Laboratory data

- Ba0.2Sr0.8TiO3 (ceramic, microwave frequency): static permittivity (measured) 363
- PbZr0.52Ti0.48O3 (ceramic, tetragonal perovskite, depoled, at 1 kHz, doped with 1% Nb2O5): static permittivity (measured) 1140
- BaTiO3 (P4mm, tetragonal, constant stress, [111]-poled engineered domains, 5.5 um domain size, along [111]): static permittivity (measured) 2762
- Li0.774Zr0.057NbO3 (ceramic, at 6 GHz): static permittivity (measured) 39
- NaI (Fm-3m, NaCl type): static permittivity (measured) 7.28
- LiH3(SeO3)2 (tensor component 11, along x1 axis, 298 K): static permittivity (measured) 13
- HBr (III, 70 K): static permittivity (measured) 32
- CeO2 (Fm-3m, film, fluorite, 20 nm insulator film): static permittivity (measured) 20.05